## Nd2S3 (298 K)
Measured results
formation enthalpy: -1150 kJ/mol

## NH4Br (Pm-3m, CsCl type, 298 K)
Measured results
formation enthalpy: -270 kJ/mol

## P4S2 (298 K)
Measured results
formation enthalpy: -104 kJ/mol

## VO (298 K)
Measured results
formation enthalpy: -432 kJ/mol